Laboratory data

By experiment, one obtains for NaBr (2p3/2, for Br) a core-level binding energy of 1549 eV.
By experiment, one obtains for Cd (3d5/2, for Cd) a core-level binding energy of 405.2 eV.
Measurements on WO3 (3d5/2, for W) yield a core-level binding energy of 1810.6 eV.
Measurements on Au (4f7/2, energy calibration reference, for Au) yield a core-level binding energy of 84 eV.
By experiment, one obtains for Au (4f line, used as calibration reference, for Au) a core-level binding energy of 84 eV.
By experiment, one obtains for Ce (3p3/2, for Ce) a core-level binding energy of 1184 eV.
By experiment, one obtains for Ge (3s, from valence band top, for Ge) a core-level binding energy of 180.1 eV.
By experiment, one obtains for Sc (3p, for Sc) a core-level binding energy of 28.3 eV.
By experiment, one obtains for Os (4f5/2, for Os) a core-level binding energy of 54 eV.
By experiment, one obtains for As (3d, for As) a core-level binding energy of 41.7 eV.
By experiment, one obtains for Ti (3s, for Ti) a core-level binding energy of 59 eV.
By experiment, one obtains for Zr0.76Fe0.24 (amorphous, 3d doublet, spin-orbit splitting 2.4 eV, argon-sputtered meltspun ribbon, for Zr) a core-level binding energy of 178.6 eV.
By experiment, one obtains for PbCrO4 (4f7/2, for Pb) a core-level binding energy of 138.3 eV.
Measurements on W (4d5/2, for W) yield a core-level binding energy of 246 eV.
By experiment, one obtains for Li2Si2O5 (polycrystal, O 1s, bridging oxygen, higher component, glass ceramic crystallized at 1 atm, for O) a core-level binding energy of 533.01 eV.
Measurements on KCl (2p1/2, for K) yield a core-level binding energy of 295.8 eV.
By experiment, one obtains for Na2ZrF6 (1s, for Na) a core-level binding energy of 1071.5 eV.
Measurements on Sr (2s, for Sr) yield a core-level binding energy of 2216 eV.
Measurements on Na (2p1/2, for Na) yield a core-level binding energy of 30.6 eV.
By experiment, one obtains for Cu (2s, for Cu) a core-level binding energy of 1096.4 eV.
Measurements on Ti (L2 (2p1/2), for Ti) yield a core-level binding energy of 461.5 eV.
By experiment, one obtains for Sn (N4,5 (4d), for Sn) a core-level binding energy of 24 eV.
Measurements on Tm (3s, for Tm) yield a core-level binding energy of 2307 eV.
By experiment, one obtains for TaC0.79 (disordered, 4f7/2, for Ta) a core-level binding energy of 23.27 eV.